ZnBaOS is a wide-gap material with a band gap of 3.9 eV. E_g(zinc metatitanate) = 3.1 eV.